{"formula": "Zr (polycrystal, hexagonal, 298 K)", "source": "lab-measured", "linear thermal expansion coefficient [10⁻⁶/K]": 5.9}